Researchers measured GaAs (undoped, excess As pressure, for Sn) and found that its diffusion prefactor D0 is 3.2 cm²/s.
Researchers measured Co (polycrystal, for Co, 1288 to 1573 K) and found that its diffusion prefactor D0 is 0.35 cm²/s.